Laboratory data

Researchers measured CsH2PO4 (for H) and found that its activation energy of ionic conduction is 1 eV. Researchers measured Ag2HgI4 (powder, α, pressed powder, 323 to 357 K) and found that its activation energy of ionic conduction is 0.61 eV. When KBiF4 (fluorite, for F) is measured, the activation energy of ionic conduction is 0.38 eV. Researchers measured Zr0.9Ca0.1O1.9 (below 1200 °C, for O) and found that its activation energy of ionic conduction is 1.05 eV. When Ce0.9Nd0.1O1.95 (ceramic, approximate, grain interior, same value given for 10 and 20 mol% Nd, for O, 723 to 973 K) is measured, the activation energy of ionic conduction is 0.7 eV. When La0.61Li0.18TiO3 (high temperature region, non-Arrhenius conductor, for Li) is measured, the activation energy of ionic conduction is 0.17 eV. When Sr0.69La0.31F2.31 (for F) is measured, the activation energy of ionic conduction is 0.67 eV. When KHF2 (for H) is measured, the activation energy of ionic conduction is 0.74 eV. Researchers measured (ZrO2)0.9(Y2O3)0.1 (cubic, low-temperature range, from rho = A exp(E/kT), for O) and found that its activation energy of ionic conduction is 1.12 eV. Researchers measured BaZr0.8Y0.2O3 (ceramic, cubic perovskite, total conductivity, wet N2 or Ar, 99.4% dense, 0.2 um grains, oxygen-deficient) and found that its activation energy of ionic conduction is 0.54 eV. Researchers measured Li14Zn(GeO4)4 (polycrystal, LISICON, for Li, 523 to 673 K) and found that its activation energy of ionic conduction is 0.19 eV. When La0.7Tb0.3NbO4 (C2/c, ceramic, monoclinic fergusonite, total conductivity (grain plus grain boundary), wet air, below 500 C, from ln(sigma T), for H) is measured, the activation energy of ionic conduction is 1.07 eV. When Pb0.88In0.12F2.12 (for F) is measured, the activation energy of ionic conduction is 0.34 eV. Researchers measured CuTeBr (for Cu) and found that its activation energy of ionic conduction is 0.11 eV. Researchers measured AgI (superionic, conductivity listed at 200 C, for Ag) and found that its activation energy of ionic conduction is 0.1 eV. When Ag1.8Hg0.45Se0.7I1.3 (for Ag) is measured, the activation energy of ionic conduction is 0.15 eV.